Laboratory data

By experiment, one obtains for Fe3Al (face-centred cubic) a unit cell of a = 5.78 Å.
Measurements on Mn2O3 (Ia-3, bixbyite) yield a unit cell of a = 9.42 Å.
By experiment, one obtains for Mn3P (I-4, Fe3P type) a unit cell of c = 4.61 Å.
Measurements on ThSe (Fm-3m, rock-salt) yield a unit cell of a = 5.87 Å.
By experiment, one obtains for CoS2 (Pa-3, pyrite type) a unit cell of a = 5.54 Å.
By experiment, one obtains for EuFI (P4/nmm, PbFCl type) a unit cell of a = 4.25 Å, c = 8.73 Å.
By experiment, one obtains for Li2TiO3 a unit cell of a = 5.07 Å, b = 8.8 Å, c = 9.76 Å.
By experiment, one obtains for Ce3Co11B4 (P6/mmm, Ce3Co11B4 type, 298 K) a unit cell of c = 9.88 Å.
By experiment, one obtains for Sb2Se3 a unit cell of a = 11.75 Å, b = 3.97 Å, c = 11.62 Å.
By experiment, one obtains for K2PbNi(NO2)6 (J2_1 or related) a unit cell of a = 10.55 Å.
Measurements on BaMg(CO3)2 (norsethite) yield a unit cell of a = 5.02 Å.
By experiment, one obtains for AgBr (Fm-3m, NaCl type, 298 K) a unit cell of a = 5.77 Å.
By experiment, one obtains for CuGaInO4 (R-3m) a unit cell of a = 3.35 Å, c = 24.81 Å.
Measurements on Ni(OH)2 (powder, β) yield a unit cell of c = 4.58 Å.
By experiment, one obtains for La2.1Pb2Bi5.9S14 a unit cell of a = 21.26 Å, b = 4.04 Å, c = 28.17 Å.
Measurements on Te (hexagonal A8) yield a unit cell of a = 4.46 Å, c = 5.93 Å.